composition	monoclinic angle β (lab-measured) [°]
Sb3Al5O14(OH)2 (bahianite)	100
Fe3O4 (powder, monoclinic, below Verwey transition, Pmca pseudosymmetry supercell, 90 K)	90.236